Laboratory data

CsBa2I5 | lab-measured | monoclinic angle β 90.194 °
Gd3Fe28.36Ti0.64 (Nd3(Fe,Ti)29 type) | lab-measured | monoclinic angle β 97.037 °
Pb14Sb30S54O5 (scainiite) | lab-measured | monoclinic angle β 104.09 °
Fe7Si8O22(OH)2 (grunerite, tremolite type) | lab-measured | monoclinic angle β 101.77 °